Experimental results

By experiment, one obtains for KCl (298 K) a formation enthalpy of -104.1 kcal/mol.
By experiment, one obtains for Zn2Cu (298 K) a formation enthalpy of -10.4 kcal/mol.
By experiment, one obtains for Na2PbO3 (298 K) a formation enthalpy of -205 kcal/mol.
By experiment, one obtains for K2S(H2O)2 (298 K) a formation enthalpy of -243 kcal/mol.
Measurements on P4O10 (amorphous, 298 K) yield a formation enthalpy of -727 kcal/mol.
Measurements on Sb2O2Cl2 yield a formation enthalpy of -179.6 kcal/mol.
By experiment, one obtains for CaB4O7 (crystalline, 298 K) a formation enthalpy of -798.3 kcal/mol.
By experiment, one obtains for SbCd (298 K) a formation enthalpy of -3 kcal/mol.
By experiment, one obtains for MgO a formation enthalpy of -145 kcal/mol.
By experiment, one obtains for AuCl3 a formation enthalpy of -27 kcal/mol.
Measurements on NiCl2 (298 K) yield a formation enthalpy of -75 kcal/mol.
Measurements on NH4CNS (thiocyanate, 298 K) yield a formation enthalpy of -18.8 kcal/mol.
Measurements on Zn(OH)2 (ε, 298 K) yield a formation enthalpy of -152.74 kcal/mol.
By experiment, one obtains for NH4SH a formation enthalpy of -39.1 kcal/mol.
By experiment, one obtains for ZrB2 (P6/mmm, C32, 298 K) a formation enthalpy of -78 kcal/mol.
By experiment, one obtains for PbI2 (298 K) a formation enthalpy of -41.9 kcal/mol.